Values from experiment

U (high-temperature value, from half the Debye temperature up to it, calorimetric) | experimental | Debye temperature 162 K
KI (Fm-3m, NaCl structure, near 0 K, calorimetric, 0 K) | experimental | Debye temperature 132 K
ZnS (cubic) | experimental | Debye temperature 330 K
K4Co7O14 (K-ordered phase, calorimetric) | experimental | Debye temperature 404 K
Yb (β, value at 0 K, calorimetric) | experimental | Debye temperature 109 K
AgBr (Fm-3m, NaCl type, elastic) | experimental | Debye temperature 137 K
C (graphite, from data near half the Debye temperature, calorimetric) | experimental | Debye temperature 760 K
MoB2 (calorimetric) | experimental | Debye temperature 534 K
C (Fd-3m, diamond, calorimetric) | experimental | Debye temperature 1840 K
CdS (300 K) | experimental | Debye temperature 280 K
Al (low-temperature limit, T to 0 K, calorimetric) | experimental | Debye temperature 423 K
RbBr (Fm-3m, NaCl type, from X-ray Debye-Waller factors, diffraction) | experimental | Debye temperature 121 K
TiB2 | experimental | Debye temperature 1010 K
KCl (from heat capacity at T via T^3 law, calorimetric, 8 K) | experimental | Debye temperature 222 K
LuAgCu4 | experimental | Debye temperature 280 K
Gd (hexagonal) | experimental | Debye temperature 152 K
Rh (from data between one third of the Debye temperature and the Debye temperature, resistivity) | experimental | Debye temperature 370 K
Al (limit T to 0 K, calorimetric) | experimental | Debye temperature 428 K
Mo (Im-3m, bcc) | experimental | Debye temperature 450 K
LiF (from specific heat between 1/2 and 3/4 of the Debye temperature, calorimetric) | experimental | Debye temperature 650 K
TiS2 (from T^3 term, counting one atom per mole, calorimetric) | experimental | Debye temperature 234 K
Tb (fit at T near theta/2, calorimetric) | experimental | Debye temperature 175 K
La (β, calorimetric, 0 K) | experimental | Debye temperature 140 K
OsB2 | experimental | Debye temperature 550 K